Experimental results

By experiment, one obtains for Ge (at 1240 nm) a reflectance of 39 %.
By experiment, one obtains for As2S3 (amorphous, at 20000 nm) a reflectance of 12 %.